Experiment gives EuCl2 (powder, PbCl2 type, Pbnm setting, 298 K) a unit cell of b = 7.53 Å.
Experiment gives Ca8(B6O11)3Cl4(H2O)4 (hilgardite) a unit cell of a = 11.37 Å.
Experiment gives La0.7Pb0.3Fe0.5Ti0.5O3 (powder, orthorhombic perovskite) a unit cell of a = 5.58 Å, b = 7.86 Å, c = 5.55 Å.
Experiments find that Fe0.92O (Fm-3m, powder, NaCl-type cubic (B1)) has a unit cell of a = 4.3 Å.
Experiment gives MnO (Fm-3m, rock-salt (B1)) a unit cell of a = 4.44 Å.
Experiment gives RhP2 (arsenopyrite, 298 K) a unit cell of a = 5.74 Å.
Experiment gives Ca7(SiO4)2(PO4)2 (nagelschmidtite, synthetic) a unit cell of a = 5.38 Å, c = 7.1 Å.
Experiments find that KMn0.25Ni0.75F3 (simple cubic) has a unit cell of a = 4.06 Å.
Experiment gives Lu2Fe3O7 (P63/mmc, (2,1)-type) a unit cell of a = 3.45 Å.
Experiment gives EuBa1.85K0.15Cu3O6.66 (tetragonal 1-2-3) a unit cell of a = 3.86 Å, c = 11.6 Å.
Experiments find that Mo0.4Re0.6 (P42/mnm, sigma) has a unit cell of a = 9.59 Å, c = 4.98 Å.
Experiment gives Zn0.8Cd1.2SnO4 (Fd-3m, spinel) a unit cell of a = 8.98 Å.
Experiment gives Ca3SnNiGe3O12 (garnet) a unit cell of a = 12.43 Å.
Experiment gives SiO2 (silicalite (orthorhombic)) a unit cell of a = 20.07 Å, b = 19.92 Å, c = 13.42 Å.
Experiments find that Cu5FeS4 (Fm-3m, bornite, high-temperature cubic, form stable above 228 C) has a unit cell of a = 5.5 Å.
Experiment gives GaYb2 (PbCl2 type) a unit cell of a = 7.06 Å, b = 5.05 Å, c = 9.43 Å.
Experiments find that HgBr2 (HgBr2 type, orthorhombic) has a unit cell of a = 4.62 Å, b = 6.8 Å, c = 12.45 Å.
Experiments find that Cr11Ge8 (orthorhombic Cr11Ge8 type, Pnam setting) has a unit cell of a = 13.17 Å, b = 15.78 Å, c = 4.94 Å.
Experiment gives Pr2O2SO4 (powder, orthorhombic) a unit cell of c = 13.38 Å.
Experiments find that Cr2U2O9 has a unit cell of a = 4.86 Å, b = 11.69 Å, c = 5.07 Å.
Experiments find that KH2PO4 (at the phase transition temperature, 123 K) has a unit cell of a = 7.43 Å, c = 6.93 Å.
Experiments find that LuBO3 (R-3c, calcite type) has a unit cell of a = 4.91 Å, c = 16.21 Å.
Experiments find that V3P (Ti3P type) has a unit cell of a = 9.39 Å, c = 4.76 Å.
Experiments find that Cu(NH3)4(CuI2)2 has a unit cell of a = 7.39 Å, b = 9.98 Å, c = 6.93 Å.